Values from experiment

Task: give the experimental result for Sb4O6 (II, cubic, 298 K).
Answer: formation enthalpy -344.3 kcal/mol

Q: What formation enthalpy has been measured for PbCO3?
A: -169.5 kcal/mol.

Q: What formation enthalpy has been measured for MnS2O6(H2O)6 (298 K)?
A: -751 kcal/mol.

Q: What formation enthalpy has been measured for RbI (relative to gaseous iodine, 298 K)?
A: -87.4 kcal/mol.